BaGa₂GeS₆ is known to have an energy gap of about 3.26 eV. The valence and conduction bands of Ag₂PbSiS₄ are separated by approximately 1.87 eV.